Measured properties

Q: What activation energy of diffusion has been measured for Xe (fcc, for Xe)?
A: 31 kJ/mol.

Task: give the experimental result for Fe (Fm-3m, γ, for C).
Answer: activation energy of diffusion 141.52 kJ/mol